Values from experiment

Researchers measured LiFeO2 (298 K) and found that its standard entropy is 75.3 J/(mol K).
When FeS2 (Pnnm, marcasite, 298 K) is measured, the standard entropy is 53.9 J/(mol K).
Researchers measured Pb2O3 (monoclinic, 298 K) and found that its standard entropy is 152 J/(mol K).
When Nb2O5 (high-temperature form) is measured, the standard entropy is 137.2 J/(mol K).
When Na2B4O7(H2O)10 (298 K) is measured, the standard entropy is 586 J/(mol K).
Researchers measured Fe0.947O (298 K) and found that its standard entropy is 57.5 J/(mol K).
Researchers measured Ag2S (argentite, 298 K) and found that its standard entropy is 150.6 J/(mol K).
Researchers measured LuCl3(H2O)6 (298 K) and found that its standard entropy is 376 J/(mol K).
When Ti6O11 (298 K) is measured, the standard entropy is 301.45 J/(mol K).
When TiCl2 (P-3m1, 298.15 K) is measured, the standard entropy is 87.4 J/(mol K).
When TiCl2 (298 K) is measured, the standard entropy is 87.4 J/(mol K).
Researchers measured Ba(OH)2 (298 K) and found that its standard entropy is 99.7 J/(mol K).